NaBeSi3O7(OH) (Pnma, epididymite, calculated from X-ray cell) by measurement -> density 2.56 g/cm³